Measured properties

Experiments find that Si (critical field for avalanche breakdown) has a breakdown field of 0.3 MV/cm.
Experiment gives CaF2 (film, epitaxial on Si(100)) a breakdown field of 0.5 MV/cm.
Experiments find that TiO2 (film, film with permittivity 95) has a breakdown field of 2 MV/cm.
Experiments find that Ge3N4 (film, direct thermal nitridation, amorphous or crystalline) has a breakdown field of 3 MV/cm.